Reported measurements

In the laboratory, BeNi (Pm-3m, CsCl type, 50.2 at.% Be) shows a unit cell of a = 2.62 Å.